Values from experiment

Cr (bcc) was studied experimentally, and its melting point equals 2160 K.
CdLi was studied experimentally, and its melting point equals 822 K.
As measured, Cu (oxygen-free copper) is found to have a melting point of 1360 K.
In2Se3 (α) was studied experimentally, and its melting point equals 1170 K.
CsI was studied experimentally, and its melting point equals 894 K.
As measured, Cd4Sb3 (β, monoclinic) is found to have a melting point of 703 K.
LaF3 was studied experimentally, and its melting point equals 1770 K.
As measured, PbO (powder, yellow) is found to have a melting point of 1160 K.